LaOs4P12 (Im-3, filled skutterudite) | measured | superconducting temperature 1.8 K